[measured] Ge10As40Se50 (amorphous, at 10000 nm): refractive index = 2.6084
[measured] LiLaSiO4 (at 589 nm, hexagonal, nepheline type, along c): refractive index = 1.843
[measured] Mn7SbAsO12 (Imma, at 589 nm, manganostibite, middle principal value): refractive index = 1.95
[measured] Mg2B6O11(H2O)15 (at 589 nm, kurnakovite, middle principal value): refractive index = 1.51